Reported measurements

By experiment, one obtains for CrYb2S4 (orthorhombic, cell with halved c) a unit cell of a = 12.41 Å, b = 12.41 Å, c = 3.72 Å.
Measurements on NH4GaF4 (P4/mmm, KAlF4 type) yield a unit cell of a = 3.71 Å, c = 6.39 Å.